compound & method & density [g/cm³] \\
\hline
Mg3(AsO4)2(H2O)8 (C2/m, hoernesite) & experiment & 2.57 \\
Mg(ClO4)2(NH3)6 (cubic, 293 K) & experiment & 1.41 \\
CaTiSiO5 (sphene) & experiment & 3.523 \\
KAlSi3O8 (orthoclase, approximate specific gravity) & experiment & 2.5 \\
As2Te3 (amorphous) & experiment & 5.53 \\
NH4F (solid, hexagonal, 298 K) & experiment & 1.009 \\
NaNO3 (273 K) & experiment & 2.2663 \\
KSm2(NH2)7 (Pnnm) & experiment & 2.89 \\
Ag3SbS3 (pyrargyrite, specific gravity) & experiment & 5.8 \\
Mg2B2O5(H2O) (ascharite) & experiment & 2.65 \\
Te (298 K) & experiment & 6.26 \\
Eu (Im-3m, bcc, 293 K) & experiment & 5.26 \\
Al2Si2O5(OH)4 (kaolinite) & experiment & 2.594 \\
HgS (F-43m, metacinnabar, given as specific gravity of mineral) & experiment & 7.65 \\
Pb6Bi2S9 (heyrovskyite) & experiment & 7.216 \\
PrB6 & experiment & 4.85 \\
WS2 (tungstenite, artificial) & experiment & 7.5 \\
SiO2 (quartz, citrine variety) & experiment & 2.65 \\
AmF4 (C2/c, monoclinic, ZrF4 type) & experiment & 7.34 \\
CoAl (cubic, theoretical density) & experiment & 6.04 \\
ZnO (298 K) & experiment & 5.78 \\
Na2Se (283 K) & experiment & 2.63 \\
Ba3Si4Ta6O23 (P-62m, X-ray density) & experiment & 6.04 \\
MnAl2(PO4)2(OH)2(H2O)6 (kayrobertsonite, triclinic, calculated from X-ray cell, 298 K) & experiment & 2.41 \\